{"formula": "Ta (fibre or wire, from specific gravity)", "source": "experimental", "density [g/cm³]": 16.6}
{"formula": "MoO3 (Pnma, orthorhombic layer structure, Pbnm, 298 K)", "source": "experimental", "density [g/cm³]": 4.709}
{"formula": "Pu (β, body-centred monoclinic, 463 K)", "source": "experimental", "density [g/cm³]": 17.7}
{"formula": "Al2TiO5 (orthorhombic)", "source": "experimental", "density [g/cm³]": 3.62}
{"formula": "SrPd(OH)4(H2O) (measured directly)", "source": "experimental", "density [g/cm³]": 3.52}
{"formula": "S (β-monoclinic)", "source": "experimental", "density [g/cm³]": 1.96}
{"formula": "Ca2VO4Cl (spodiosite type, orthorhombic, directly measured density)", "source": "experimental", "density [g/cm³]": 3.06}
{"formula": "K2NaPdF6 (I4/mmm, tetragonal, calculated from X-ray cell)", "source": "experimental", "density [g/cm³]": 3.56}